Experimental results

composition	hole mass (lab-measured) [m_e]
InAs (light holes)	0.023
PbSe (Fm-3m, rock-salt, band edge, L point, longitudinal)	0.068
GaAs (F-43m, zincblende, density-of-states, 300 K)	0.524
GaSb (density-of-states)	0.4
GaSb (F-43m, zincblende, H along [100], heavy holes, 12 to 20 K)	0.26
PbTe (band curvature mass, one valley, transverse, 298 K)	0.02
TiO2 (I41/amd, anatase)	0.8
Ge (field along [110], heavy holes, 4 K)	0.352
Ge (spherical band approximation, heavy holes)	0.3
SnS (orthorhombic, along b)	0.2
SnTe	0.07
AlSb (band curvature, heavy holes, 298 K)	0.4
GaAs (F-43m, zincblende, density-of-states, heavy holes, 77 K)	0.45
InP (F-43m, zincblende, Zn- or Cd-doped, 1e17-1e19 holes per cm3, 300 K)	0.8
PbSe (L valleys, band curvature mass, transverse, 298 K)	0.047
HgSe (F-43m, sphalerite)	0.3